Laboratory data

By experiment, one obtains for Mg3BN3 (hexagonal, Mg3BN3(I), low-pressure phase) a unit cell of c = 16.01 Å.

By experiment, one obtains for Mn2NiGa (tetragonal martensite, axes of the cubic parent cell) a unit cell of a = 5.55 Å, c = 6.71 Å.

Measurements on HCaLaNb2TiO10 (powder, CsCa2Nb3O10 type) yield a unit cell of a = 3.85 Å, c = 14.41 Å.

By experiment, one obtains for Ti4AlN3 (hexagonal) a unit cell of c = 23.39 Å.

Measurements on Fe2As (P4/nmm, C38) yield a unit cell of a = 3.63 Å, c = 5.98 Å.

By experiment, one obtains for FeTiH a unit cell of b = 4.52 Å.

Measurements on SiMg2 yield a unit cell of a = 6.4 Å.

Measurements on NH4HS (P4/nmm, B10) yield a unit cell of a = 6.02 Å, c = 4.02 Å.

By experiment, one obtains for YMnO3 (P63cm, hexagonal) a unit cell of a = 6.14 Å, c = 11.4 Å.

Measurements on Ca3Co4O9 (misfit-layered monoclinic) yield a unit cell of a = 4.83 Å, c = 10.84 Å.

By experiment, one obtains for Fe (α) a unit cell of a = 2.87 Å.

By experiment, one obtains for ZrC (face-centred cubic) a unit cell of a = 4.67 Å.

Measurements on CrSi2 (C40 (CrSi2 type)) yield a unit cell of a = 4.43 Å, c = 6.37 Å.

By experiment, one obtains for TiO2 (oP24) a unit cell of a = 9.19 Å.

By experiment, one obtains for Fe2SiO4 (fayalite (olivine)) a unit cell of a = 4.81 Å, c = 6.11 Å.

By experiment, one obtains for TbPO4 (monazite) a unit cell of a = 6.6 Å, b = 6.82 Å, c = 6.31 Å.